When Al2O3 is measured, the Young's modulus is 386 GPa.
Researchers measured Fe4.9Cr2.1C3 (P63mc, M7C3 type, hexagonal, mean, primary carbide in cast iron, in the basal plane) and found that its Young's modulus is 305 GPa.
Researchers measured SrMoO4 and found that its Young's modulus is 87 GPa.
Researchers measured La50Al35Ni15 (amorphous, bulk metallic glass) and found that its Young's modulus is 41 GPa.
When Bi2Te3 (R-3m, film, rhombohedral, c-axis textured, deposited at 300 °C, 54 nm crystallites) is measured, the Young's modulus is 62.5 GPa.
Researchers measured MoO3 (thin flake, from compression rippling, along c) and found that its Young's modulus is 86 GPa.
When CdS (P63mc, wurtzite) is measured, the Young's modulus is 48.1 GPa.
Researchers measured Ce (γ) and found that its Young's modulus is 30 GPa.
When CsCdBr3 (P63/mmc, E3, approximate, along c) is measured, the Young's modulus is 29.4 GPa.
Researchers measured Si3N4 (ceramic, pressureless sintered, 298 K) and found that its Young's modulus is 275 GPa.
When Cu (polycrystal, fcc, hard-drawn bar) is measured, the Young's modulus is 107.9 GPa.
When Li (83 K) is measured, the Young's modulus is 11.47 GPa.